Values from experiment

In the laboratory, (NH4)2SnCl6 (cubic) shows a unit cell of a = 10.06 Å.

According to lab measurements, Fe67.5Nb32.5 (P63/mmc, C14 Laves) has a unit cell of a = 4.838 Å, c = 7.885 Å.

In the laboratory, Dy2O2Bi (I4/mmm, powder, ThCr2Si2 type, excess O incorporated, nominal Dy2O2Bi1.2 + 0.5 CaO) shows a unit cell of a = 3.881 Å, c = 13.303 Å.

According to lab measurements, Al(OH)3 (gibbsite) has a unit cell of a = 8.64 Å, b = 5.07 Å, c = 9.72 Å.